- Na: bulk plasmon energy (lab-measured) 5.9 eV
- Cs: bulk plasmon energy (lab-measured) 2.8 eV
- C (graphite, pi plus sigma electrons, in the basal plane): bulk plasmon energy (lab-measured) 27 eV
- GaSe: bulk plasmon energy (lab-measured) 15.8 eV
- Sn: bulk plasmon energy (lab-measured) 13.7 eV
- In: bulk plasmon energy (lab-measured) 11.43 eV
- Ba: bulk plasmon energy (lab-measured) 7.1 eV
- Na (small crystal precipitated from NaAlH4 under electron irradiation): bulk plasmon energy (lab-measured) 5.7 eV
- Cu: bulk plasmon energy (lab-measured) 19.3 eV
- Xe (solid, broad valence p-electron loss peak, solidified gas): bulk plasmon energy (lab-measured) 15.2 eV
- HfSe2 (all 16 valence electrons, q perpendicular to c, in the basal plane): bulk plasmon energy (lab-measured) 19.4 eV
- TiSe2 (all 16 valence electrons, q perpendicular to c, in the basal plane): bulk plasmon energy (lab-measured) 20.7 eV
- MoS2 (molybdenite, main loss-function peak, E perpendicular to c, in the basal plane, 298 K): bulk plasmon energy (lab-measured) 23.3 eV
- In: bulk plasmon energy (lab-measured) 12.3 eV
- As2S3 (along a): bulk plasmon energy (lab-measured) 19.8 eV
- C (diamond): bulk plasmon energy (lab-measured) 33 eV
- W (highest of three volume plasmons): bulk plasmon energy (lab-measured) 25.3 eV
- SnO2 (film, valence band plasmon, broad peak): bulk plasmon energy (lab-measured) 18 eV
- Si: bulk plasmon energy (lab-measured) 16.4 eV
- Ge: bulk plasmon energy (lab-measured) 17 eV
- GaAs (crystalline): bulk plasmon energy (lab-measured) 15.8 eV
- YBa2Cu3O7 (polycrystal, 123, oxygen content not exactly stated (O7-y)): bulk plasmon energy (lab-measured) 24.9 eV
- InN: bulk plasmon energy (lab-measured) 15.5 eV
- In (loss from In 3d5/2 line): bulk plasmon energy (lab-measured) 11.5 eV
- GeS (bulk, experimental plasma frequency): bulk plasmon energy (lab-measured) 18.21 eV
- PbTe: bulk plasmon energy (lab-measured) 14.15 eV
- Si (main loss peak position at 2 keV primary energy): bulk plasmon energy (lab-measured) 17 eV
- HfS2 (all 16 valence electrons, q perpendicular to c, in the basal plane): bulk plasmon energy (lab-measured) 21 eV
- Pb (film, maximum of Im(1/eps) from reflectance): bulk plasmon energy (lab-measured) 12.7 eV
- SnO (valence band plasmon, bulk component): bulk plasmon energy (lab-measured) 13.5 eV
- Si (amorphous, film, sputtered at room temperature): bulk plasmon energy (lab-measured) 16.3 eV
- Sb: bulk plasmon energy (lab-measured) 15.9 eV